{"formula": "NaClO3 (291 K)", "source": "measured", "formation enthalpy [kcal/mol]": -83.6}
{"formula": "BaO (298 K)", "source": "measured", "formation enthalpy [kcal/mol]": -133}